- In (tetragonal, adiabatic, 300 K): elastic constant C44 (experimental) 6.53 GPa
- Mg2SiO4 (forsterite (olivine), 298 K): elastic constant C44 (experimental) 66.7 GPa
- InP (F-43m, zinc blende, 300 K): elastic constant C44 (experimental) 44.2 GPa
- Si (Fd-3m, diamond): elastic constant C44 (experimental) 79.2 GPa
- InAs (300 K): elastic constant C44 (experimental) 39.56 GPa
- AgGaS2: elastic constant C44 (experimental) 24.1 GPa
- LiNbO3 (299 K): elastic constant C44 (experimental) 59.65 GPa
- Si3N4 (amorphous, film, isotropic PECVD film, 250 nm thick, density 2.6 g/cm3): elastic constant C44 (experimental) 77 GPa